{"formula": "MgCl2(H2O)6 (given as specific gravity)", "source": "measured", "density [g/cm³]": 1.57}
{"formula": "Al2Se3 (defect wurtzite)", "source": "measured", "density [g/cm³]": 3.91}